When Mg2SiO4 (Pnma, forsterite) is measured, the thermal conductivity is 5.06 W/(m K).
Researchers measured SiO2 (amorphous, film, PECVD, 520 nm thick, 2190 kg/m3, 300 K) and found that its thermal conductivity is 1.04 W/(m K).
When ZrSiO4 (ceramic, zircon, 1673 K) is measured, the thermal conductivity is 4 W/(m K).
When Sr0.9Dy0.1TiO3 (573 K) is measured, the thermal conductivity is 2.7 W/(m K).
Researchers measured (Zr0.5Hf0.5)0.5Ti0.5NiSn0.998Sb0.002 (F-43m, half-Heusler, 298 K) and found that its thermal conductivity is 2.9 W/(m K).
Researchers measured Co0.90Ir0.10Sb2.70As0.30 (skutterudite, lattice part) and found that its thermal conductivity is 2.5 W/(m K).
Researchers measured Al0.32Ga0.68N (film, cross-plane, 423 nm thick film, 300 K) and found that its thermal conductivity is 11.2 W/(m K).
Researchers measured SiC (ceramic, supplier data, ball of density 3.10 g/cm3) and found that its thermal conductivity is 150 W/(m K).